Values from experiment

P (black, orthorhombic, 298 K) | measured | unit cell a = 3.32 Å, b = 10.52 Å, c = 4.39 Å
Cu0.875SnCrS4 (cubic) | measured | unit cell a = 10.174 Å